Laboratory data

GaN (P63mc, wurtzite, 298 K) by measurement -> electron mobility 900 cm²/(V s)
Pb0.999In0.001Te (polycrystal, 5.1e+18 carriers per cm³, n-type, spark plasma sintered, Hall, 300 K) by measurement -> electron mobility 810 cm²/(V s)
GaP (film, n-type, LPE layer, no Ga2O3 added, Hall, 1000 K) by measurement -> electron mobility 8.7 cm²/(V s)
InSb (F-43m, zincblende, very pure, 77 K) by measurement -> electron mobility 700000 cm²/(V s)
Ge (Fd-3m, diamond cubic, intrinsic, drift, 298 K) by measurement -> electron mobility 3800 cm²/(V s)
PtSb2 by measurement -> electron mobility 200 cm²/(V s)
GaSb (purest material available, 300 K) by measurement -> electron mobility 4000 cm²/(V s)
ZnO (film, 4e+19 carriers per cm³, Ga-doped, sputtered at 1.8 mTorr) by measurement -> electron mobility 3.7 cm²/(V s)
InP (F-43m, zincblende, donor density about 1e17 cm-3, 300 K) by measurement -> electron mobility 3200 cm²/(V s)
InAs (F-43m, zincblende, 77 K) by measurement -> electron mobility 120000 cm²/(V s)
SnO2 (approximate value) by measurement -> electron mobility 200 cm²/(V s)
C (Fd-3m, diamond, high-purity undoped, microwave plasma CVD, drift, 400 K) by measurement -> electron mobility 2000 cm²/(V s)
GaAs (3.2e+17 carriers per cm³, n-type, neutron transmutation doped, annealed at 800 C, Hall, 300 K) by measurement -> electron mobility 3470 cm²/(V s)
CdGeP2 (I-42d, chalcopyrite, n-type, 300 K) by measurement -> electron mobility 100 cm²/(V s)
InP (typical bulk value, 298 K) by measurement -> electron mobility 4600 cm²/(V s)
GaAs (film, 3.2e+15 carriers per cm³, n-type epitaxial layer, 3 kG, Hall, 300 K) by measurement -> electron mobility 6100 cm²/(V s)